{"formula": "InP ((110) face, n-type, chemically etched surface, ideality factor 1.13, with Sn, 172 K)", "source": "experimental", "Schottky barrier for electrons [eV]": 0.27}
{"formula": "InP (vacuum-cleaved surface, with Ag, 298 K)", "source": "experimental", "Schottky barrier for electrons [eV]": 0.57}
{"formula": "GaAs (n-type; average where reported values spread, with Ca, 300 K)", "source": "experimental", "Schottky barrier for electrons [eV]": 0.56}
{"formula": "SiC (P63mc, 4H, n-type, contact annealed 200 C, with Pt)", "source": "experimental", "Schottky barrier for electrons [eV]": 1.72}